AgI (F-43m, sphalerite) | lab-measured | density 5.67 g/cm³
ZrSiO4 (I41/amd, zircon, specific gravity, blue gem) | lab-measured | density 4.7 g/cm³
Na2Cr2O7(H2O)2 (P21) | lab-measured | density 2.35 g/cm³
CaAl2Si4O12(H2O)4 (laumontite) | lab-measured | density 2.29 g/cm³
B (R-3m, α-rhombohedral) | lab-measured | density 2.45 g/cm³
Na4AlBeSi4O12Cl (tugtupite, from specific gravity, natural massive material) | lab-measured | density 2.4 g/cm³
LiClO4(H2O)3 (hexagonal) | lab-measured | density 1.89 g/cm³
Al2O3 (Dupont fibre) | lab-measured | density 3.9 g/cm³